Measured properties

FeSi (P213, FeSi type) | experimental | unit cell a = 4.487 Å
SmF3 (hexagonal) | experimental | unit cell a = 6.956 Å, c = 7.12 Å
Pr6Ge2.5S14 (hexagonal) | experimental | unit cell a = 10.13 Å
NaLuF4 (P-6, hexagonal, low-temperature) | experimental | unit cell a = 5.912 Å, c = 3.458 Å
LiInS2 | experimental | unit cell a = 6.89 Å, b = 8.053 Å, c = 6.478 Å
Bi3Ni | experimental | unit cell a = 8.875 Å, b = 4.112 Å, c = 11.477 Å
CsCaF3 (perovskite, cubic or pseudocubic cell) | experimental | unit cell a = 4.522 Å
Fe (Fm-3m, γ (fcc)) | experimental | unit cell a = 3.6 Å
CuTe2 | experimental | unit cell a = 6.6 Å
MgCr2O4 (Fd-3m, H1_1 (spinel type)) | experimental | unit cell a = 8.32 Å
PbCo(BP2O8(OH)) (triclinic) | experimental | unit cell a = 5.221 Å, b = 7.847 Å, c = 8.342 Å
GdNi (FeB type (B27)) | experimental | unit cell a = 6.931 Å, c = 5.428 Å
LiMn2O4 (powder, orthorhombic, average structure, 230 K) | experimental | unit cell a = 8.279 Å, b = 8.244 Å, c = 8.198 Å
NiO (powder, pseudocubic cell, slight rhombohedral distortion neglected, near-stoichiometric, 298 K) | experimental | unit cell a = 4.177 Å
Be3N2 (Ia-3, D5_3) | experimental | unit cell a = 8.134 Å
Cd3P2 (P42/nmc, D5_9 type) | experimental | unit cell a = 8.77 Å, c = 12.3 Å